Values from experiment

composition, source, linear thermal expansion coefficient [10⁻⁶/K]
CrO2 (along a), experimental, 18.7
"MgCr2O4 (Fd-3m, spinel, 273 to 1473 K)", experimental, 8.2
"Zr (P63/mmc, alpha, hcp, mean value over directions)", experimental, 5.9
SiC (BeO doped), experimental, 3.7
HfO2 (1973 K), experimental, 11.2
Zr2Al3C4 (ceramic), experimental, 8.1
LiIO3 (along c), experimental, 48
"Lu2Fe14B (paramagnetic, mean from Curie temperature to 1000 K)", experimental, 15.6
"Al2O3 (ceramic, 99.5% purity)", experimental, 7.4
"Al6Si2O13 (ceramic, mullite, along b, 1573 to 1873 K)", experimental, 10.4
Si (343 to 643 K), experimental, 3.2
"Te (hexagonal, 293 K)", experimental, 16.8
"Y2W3O12 (along a, 473 to 1073 K)", experimental, -9.78
"Ag0.906Mn0.094 (well-annealed alloy, 293 K)", experimental, 18.6
"Hf (mean over range, 293 to 673 K)", experimental, 6.1
"WC (hexagonal, along c, 273 to 2673 K)", experimental, 7.3
"Al2O3 (sapphire, 293 to 1273 K)", experimental, 8.6
Zn (473 K), experimental, 33.7
"Fe (Im-3m, polycrystal, bcc, high-purity vacuum-melted iron, 293 to 533 K)", experimental, 12.55
"Pd (mean, within about 25-1000 C)", experimental, 12
"BeO (ceramic, 99.5% pure substrate, density 2.88 g/cm3, 298 to 573 K)", experimental, 7.5
"Cu2GeS3 (polycrystal, high-temperature cubic)", experimental, 7.2
"SiO2 (amorphous, fused silica, 273 to 303 K)", experimental, 0.42
"Al6Si2O13 (ceramic, mullite, mean)", experimental, 4
Mg (273 to 773 K), experimental, 29.66
"FeS2 (Pa-3, pyrite, 313 K)", experimental, 9.08
"Ag2S (P21/c, acanthite, bulk, from relative elongation, 293 to 450 K)", experimental, 16.8
AuZn (293 K), experimental, 16.4
"SiO2 (amorphous, vitreous, 1000 K)", experimental, 0.37
Y2O3 (Ia-3), experimental, 6.1
"SiO2 (amorphous, fused quartz fibre, axial and radial, 298 to 373 K)", experimental, 0.54
"SiC (α (hexagonal), 298 to 1273 K)", experimental, 5.12